formula & method & unit cell \\
\hline
CoSe (P63/mmc, NiAs type) & experiment & a = 3.621 Å, c = 5.289 Å \\
CuSm3SnS7 (hexagonal) & experiment & a = 9.929 Å \\
PtB (hexagonal) & experiment & a = 3.358 Å, c = 4.058 Å \\
TaC (Fm-3m, NaCl type) & experiment & a = 4.45 Å \\
CuSbSe2 (orthorhombic, 298 K) & experiment & b = 3.95 Å \\
Th2CH3 (powder, cubic) & experiment & a = 5.46 Å \\
Ni3Sn4 (powder, Ni3Sn4 type) & experiment & a = 12.434 Å \\
Ca5K2(P2O7)3(H2O)6 (hexagonal) & experiment & a = 11.88 Å, c = 9.83 Å \\
MgZn2 (β′1, hexagonal, coherent rod precipitate in Mg-Zn alloy) & experiment & a = 5.2 Å, c = 8.5 Å \\
MnS (α, fcc) & experiment & a = 5.224 Å \\
Al2Th3 (P4/mbm, powder, tetragonal) & experiment & a = 8.13 Å, c = 4.22 Å \\
Tb2CoGe2 (Sc2CoSi2 type, unique axis c, gamma 118.18 deg) & experiment & a = 10.569 Å, b = 10.209 Å, c = 4.212 Å \\